Laboratory data

Na3KAl4Si4O16 (at 589 nm, nepheline, greatest principal value) | measured | refractive index 1.538
GeO2 (amorphous, at 486 nm) | measured | refractive index 1.6176
CaS2O6(H2O)4 (at 687 nm, rhombohedral, along c) | measured | refractive index 1.5369
PbSbO2Cl (Cmcm, at 671 nm, nadorite, middle principal value) | measured | refractive index 2.35
Ni (at 729 nm) | measured | refractive index 2.28
BeO (at 589.3 nm, in the basal plane) | measured | refractive index 1.7185
Ca3Al2O6(H2O)1.5 (at 589 nm, partly dehydrated C3AH6, heated to 275 C) | measured | refractive index 1.543
Fe(SO4)(OH)(H2O)7 (xitieshanite) | measured | refractive index 1.57
AgAsS2 (at 671 nm, biaxial phase formed on heating trechmannite, middle principal value) | measured | refractive index 2.58
SiO2 (amorphous, at 6000 nm, fused quartz) | measured | refractive index 1.258
GaN (film, at 366.8 nm, at 3.38 eV; epitaxial on sapphire) | measured | refractive index 2.67
Na4P2O7(H2O)10 (at 535 nm, monoclinic, least principal value) | measured | refractive index 1.4526
NH4H2PO4 (at 589 nm, tetragonal, anisotropic crystal) | measured | refractive index 1.5246
SiO2 (amorphous, at 450 nm) | measured | refractive index 1.466
CsI (at 39220 nm, 297 K) | measured | refractive index 1.681
ZnS (mid-infrared) | measured | refractive index 2.2
Na2HAsO4(H2O)7 (at 671 nm, least principal value) | measured | refractive index 1.4587
Ca1.78Na0.32K0.13Al3.61Si8.29O24(H2O)12.49 (at 589 nm, chabazite, natural mineral, biaxial, middle principal value) | measured | refractive index 1.4852
PbTe (film, at 3800 nm) | measured | refractive index 5.5
Ge (infrared) | measured | refractive index 4.1
MgCO3(H2O)5 (P21/m, at 589 nm, lansfordite, greatest principal value) | measured | refractive index 1.508
MgSO4(H2O)7 (at 589 nm, epsomite, greatest principal value) | measured | refractive index 1.461
Mg3Ce2(NO3)12(H2O)24 (at 656.3 nm, hexagonal, along c) | measured | refractive index 1.5135
Tl0.97K0.03Al(SO4)2(H2O)12 (at 589 nm, alum, 283 to 296 K) | measured | refractive index 1.4964
CsBr (typical value) | measured | refractive index 1.66
As2S3 (amorphous, film, at 1060 nm) | measured | refractive index 2.47
Pb2Ca7Si6O14(OH)10(SO4)2 (at 589 nm, roeblingite, least principal value) | measured | refractive index 1.64
Na(NH4)H(PO4)(H2O)4 (at 589 nm, triclinic, middle principal value) | measured | refractive index 1.442
K0.77Na0.23AlSi3O8 (C2/m, at 589 nm, sanidine, zoned natural crystal, greatest principal value) | measured | refractive index 1.527
Ca3Mn(SO4)2(OH)6(H2O)3 (at 589 nm, despujolsite, along c) | measured | refractive index 1.682
SiO2 (C2/c, at 589 nm, coesite, mean refractive index) | measured | refractive index 1.59
Al2O3 (R-3c, at 124069 nm, sapphire, in the basal plane) | measured | refractive index 3.0941